Measured properties

- Pb (for Ag): diffusion prefactor D0 (measured) 0.046 cm²/s
- GaAs (for S, 1023 to 1273 K): diffusion prefactor D0 (measured) 2e-05 cm²/s
- Er (for Er, in the basal plane, 1479 to 1684 K): diffusion prefactor D0 (measured) 4.51 cm²/s
- Ni0.79Co0.21 (for Co, 1436 to 1666 K): diffusion prefactor D0 (measured) 0.33 cm²/s
- Si (for O, 1573 K): diffusion prefactor D0 (measured) 0.21 cm²/s
- BeO (for O): diffusion prefactor D0 (measured) 2.9e-05 cm²/s
- Nb (for Cr, 1216 to 1708 K): diffusion prefactor D0 (measured) 0.3 cm²/s
- Ag (Fm-3m, fcc, for Ag): diffusion prefactor D0 (measured) 0.67 cm²/s
- Sn (tetragonal, for Ni, along a): diffusion prefactor D0 (measured) 0.0187 cm²/s
- Ti (polycrystal, β, low-energy term of two-exponential fit, for Fe, 1193 to 1923 K): diffusion prefactor D0 (measured) 0.008 cm²/s
- AgBr (for Ag, 473 to 623 K): diffusion prefactor D0 (measured) 7.6 cm²/s
- Cr (for C, 423 to 1873 K): diffusion prefactor D0 (measured) 0.00874 cm²/s
- Ag0.68Cd0.32 (for Cd): diffusion prefactor D0 (measured) 0.3 cm²/s
- Al0.9814Cu0.0186 (polycrystal, for Zn, 779 to 844 K): diffusion prefactor D0 (measured) 0.67 cm²/s
- Ti (β, for H, 923 to 1273 K): diffusion prefactor D0 (measured) 0.00195 cm²/s
- Si (intrinsic (low dopant concentration), for Sb): diffusion prefactor D0 (measured) 0.214 cm²/s
- Fe2O3 (R-3c, hematite, 4He, natural, radius 60 um, for He): diffusion prefactor D0 (measured) 2.31e-05 cm²/s
- W (Im-3m, bcc, for W): diffusion prefactor D0 (measured) 11.5 cm²/s
- Si (interstitial oxygen, for O): diffusion prefactor D0 (measured) 0.13 cm²/s
- Tl (β, for Tl): diffusion prefactor D0 (measured) 0.7 cm²/s
- Nb (Im-3m, bcc, second term of two-exponential fit, for Nb, 1353 to 2693 K): diffusion prefactor D0 (measured) 3.7 cm²/s
- Sn (for Ni, in the basal plane, 393 to 473 K): diffusion prefactor D0 (measured) 0.0187 cm²/s
- Nb0.558Mo0.442 (for Nb, 1973 to 2373 K): diffusion prefactor D0 (measured) 0.27 cm²/s
- Nb0.5U0.5 (polycrystal, for U, 1473 to 1723 K): diffusion prefactor D0 (measured) 0.00025 cm²/s
- NiCr2O4 (spinel, for Ni): diffusion prefactor D0 (measured) 0.85 cm²/s
- Ni (trace Cu, for Cu, 1073 to 1323 K): diffusion prefactor D0 (measured) 0.724 cm²/s
- PdH0.7 (for H): diffusion prefactor D0 (measured) 0.0009 cm²/s
- Zr0.92Al0.08 (interdiffusion, for Al, 1373 to 1573 K): diffusion prefactor D0 (measured) 0.0092 cm²/s
- Fe (γ, for Ni): diffusion prefactor D0 (measured) 0.44 cm²/s
- NaBr (for Na, 698 to 973 K): diffusion prefactor D0 (measured) 0.67 cm²/s
- CdTe (in vacuum, Bridgman-grown, for In, 723 to 1273 K): diffusion prefactor D0 (measured) 0.041 cm²/s
- NaCl (vacancy pair component, for Cl, 773 to 1023 K): diffusion prefactor D0 (measured) 1670 cm²/s